Values from experiment

SiC (ceramic, 2.5 wt% AlN additive, hot pressed 2100 C, mixed polytypes) was studied experimentally, and its Vickers hardness equals 21.9 GPa. As measured, YBa2Cu3O7 ((001) face, twinned) is found to have a Vickers hardness of 8.7 GPa. As measured, Si3N4 (ceramic) is found to have a Vickers hardness of 15.38 GPa. CaF2 (fluorite) was studied experimentally, and its Vickers hardness equals 1.863 GPa. TiC0.97 (Fm-3m, B1 (NaCl), prepared by hot pressing, 300 K) was studied experimentally, and its Vickers hardness equals 28.6 GPa. As measured, Re (P63/mmc, hcp, Meyer hardness, 1.08 HV) is found to have a Vickers hardness of 3.024 GPa. As measured, Cu50Ti50 (amorphous, 293 K) is found to have a Vickers hardness of 5.98 GPa. Rh45Ta55 (amorphous) was studied experimentally, and its Vickers hardness equals 8.9 GPa. VN was studied experimentally, and its Vickers hardness equals 15 GPa. Al2O3 (ceramic) was studied experimentally, and its Vickers hardness equals 23.7 GPa. Cu57Zr43 (amorphous, 293 K) was studied experimentally, and its Vickers hardness equals 5.3 GPa. As measured, Zr (hcp, Meyer hardness, 1.08 HV, load about 2 N) is found to have a Vickers hardness of 1.156 GPa. As measured, Se (amorphous, vitreous) is found to have a Vickers hardness of 0.3 GPa. As measured, NbB2 is found to have a Vickers hardness of 26 GPa. B4C (ceramic, micro-hardness) was studied experimentally, and its Vickers hardness equals 35 GPa. As measured, Ti2AlC (polycrystal) is found to have a Vickers hardness of 3.79 GPa.